Measured properties

[measured] Kr (solid, triple point): heat of fusion = 0.391 kcal/mol
[measured] Al2O3 (α): heat of fusion = 28.3 kcal/mol